Reported measurements

Measurements on Al2O3 (ceramic, 99.5% dense, 298 K) yield a linear thermal expansion coefficient of 5 10⁻⁶/K. By experiment, one obtains for Pb (293 K) a linear thermal expansion coefficient of 27.6 10⁻⁶/K. By experiment, one obtains for Na2CaTh(Si8O20) (cubic, 573 K) a linear thermal expansion coefficient of 4.7 10⁻⁶/K. By experiment, one obtains for Mo a linear thermal expansion coefficient of 5.01 10⁻⁶/K. By experiment, one obtains for Si3N4 (P63/m, β, mean coefficient) a linear thermal expansion coefficient of 3.6 10⁻⁶/K. Measurements on Si (cubic, 298 K) yield a linear thermal expansion coefficient of 2.35 10⁻⁶/K. By experiment, one obtains for BN (P63/mmc, ceramic, h-BN, hot isostatically pressed, 0.1 mass% B2O3, density 2.2 g/cm3, 293 to 1273 K) a linear thermal expansion coefficient of 4.4 10⁻⁶/K. Measurements on Th0.6Eu0.4O1.8 (293 to 1473 K) yield a linear thermal expansion coefficient of 8.68 10⁻⁶/K. Measurements on (ZrO2)0.97(Y2O3)0.03 (ceramic, approximate value, 293 to 1273 K) yield a linear thermal expansion coefficient of 11 10⁻⁶/K. By experiment, one obtains for BeO (P63mc, ceramic, wurtzite, guideline value, technical ceramic, 293 to 1273 K) a linear thermal expansion coefficient of 8.9 10⁻⁶/K. By experiment, one obtains for Al2O3 (R-3c, sapphire, 300 K) a linear thermal expansion coefficient of 5.3 10⁻⁶/K. Measurements on Fe (303 to 1123 K) yield a linear thermal expansion coefficient of 16.7 10⁻⁶/K. By experiment, one obtains for Ni (Fm-3m, fcc, 298 to 333 K) a linear thermal expansion coefficient of 13.4 10⁻⁶/K. By experiment, one obtains for Eu0.93Fe4Sb12 (Im-3, skutterudite, 100 to 296 K) a linear thermal expansion coefficient of 10.6 10⁻⁶/K. Measurements on Cu0.332Ni0.668 (well-annealed, provisional evaluated values, 800 K) yield a linear thermal expansion coefficient of 17.8 10⁻⁶/K. Measurements on Al2SiO5 (sillimanite, along a, 298 K) yield a linear thermal expansion coefficient of 1 10⁻⁶/K. Measurements on Sr (850 K) yield a linear thermal expansion coefficient of 20 10⁻⁶/K. By experiment, one obtains for ScB2 (ceramic, hot-pressed, 293 to 1073 K) a linear thermal expansion coefficient of 9.48 10⁻⁶/K. By experiment, one obtains for CaCO3 (along a, 298 to 873 K) a linear thermal expansion coefficient of -6 10⁻⁶/K. By experiment, one obtains for MgO (ceramic, mean up to the upper temperature) a linear thermal expansion coefficient of 12.8 10⁻⁶/K. By experiment, one obtains for Mo2C (hexagonal, 295 to 2223 K) a linear thermal expansion coefficient of 6.6 10⁻⁶/K. By experiment, one obtains for Eu a linear thermal expansion coefficient of 33.1 10⁻⁶/K. Measurements on MoSi2 (I4/mmm, C11b) yield a linear thermal expansion coefficient of 8.12 10⁻⁶/K. By experiment, one obtains for Al2O3 (sapphire) a linear thermal expansion coefficient of 5.6 10⁻⁶/K.